Experimental results

ZnSe (at 20000 nm) by measurement -> refractive index 2.334
SiO2 (at 633 nm, quartz, listed as n0) by measurement -> refractive index 1.54
MgHPO4(H2O)3 (at 589 nm, newberyite, middle principal value) by measurement -> refractive index 1.517
Ni2Si (film, at 1549.8 nm, polycrystalline film) by measurement -> refractive index 3.757
BaSO4 (at 589 nm, barite, least principal value) by measurement -> refractive index 1.636
ZnS (at 4000 nm, standard grade) by measurement -> refractive index 2.25
Na2Ca(CO3)2 (at 589 nm, hexagonal, along c) by measurement -> refractive index 1.504
Ba4.35Na1.65Nb9.65Ti0.35O30 (in the basal plane, 298 K) by measurement -> refractive index 2.321
PbWO4 (I41/a, at 600 nm, scheelite, lower of two principal indices) by measurement -> refractive index 2.17
KCl (long-wavelength limit, n infinity) by measurement -> refractive index 1.475
NaMg3Al6(OH)4B3O9Si6O18 (at 589 nm, tourmaline, in the basal plane) by measurement -> refractive index 1.65
GaN (in the basal plane) by measurement -> refractive index 2.35
CaAl2Si2O8 (at 589 nm, anorthite, single listed index) by measurement -> refractive index 1.58
CdO (lithium line, 298 K) by measurement -> refractive index 2.49
Pb (at 4000 nm) by measurement -> refractive index 6.58
ZnS (at 1000 nm, wavelength approximate) by measurement -> refractive index 2.29
In (at 710 nm, 298 K) by measurement -> refractive index 1.38
LiTaO3 (at 1000 nm, along c) by measurement -> refractive index 2.134
CeO2 (film, at 550 nm) by measurement -> refractive index 2.2
Rh (at 579 nm, bulk sample) by measurement -> refractive index 1.54
SiC (P63mc, 6H) by measurement -> refractive index 2.77
PuPO4(H2O)0.5 (hexagonal, single value) by measurement -> refractive index 1.76
Ca2P2O7(H2O)5 (at 589 nm, monoclinic, greatest principal value) by measurement -> refractive index 1.551
S (at 589 nm, α, orthorhombic, least principal value) by measurement -> refractive index 1.96
UO2(NO3)2(H2O)6 (at 589 nm, middle principal value) by measurement -> refractive index 1.494
Fe (at 640 nm) by measurement -> refractive index 3.03
KMg3AlSi3O10(OH)2 (at 589 nm, phlogopite, middle principal value) by measurement -> refractive index 1.597
Fe2(TeO3)3(H2O)2 (P-1, at 589 nm, emmonsite, greatest principal value) by measurement -> refractive index 2.1
Cu2O (at 671 nm, cuprite) by measurement -> refractive index 2.849
CuI (at 589 nm, marshite, cubic) by measurement -> refractive index 2.346
NaPO3 (at 589 nm, β, least principal value) by measurement -> refractive index 1.502
Be3Al2Si6O18 (at 589 nm, beryl, natural deep violet-red gem, Utah, in the basal plane) by measurement -> refractive index 1.574